Laboratory data

[experimental] Ni3(AsO4)2(H2O)8 (annabergite): density = 3 g/cm³
[experimental] KHC2 (orthorhombic): density = 1.37 g/cm³
[experimental] Ar (solid, solid state): density = 1.66 g/cm³
[experimental] Ga (298 K): density = 5.913 g/cm³